Reported measurements

formula	melting point (measured) [K]
Mg (hcp)	922
AlCl3	465
Ta3Si (PTi3 type)	2613
Ba	985
NO (solid)	109.51
CuI (α)	871
Hf (marked uncertain)	2500
AlCl3 (C2/m, AlCl3 type)	466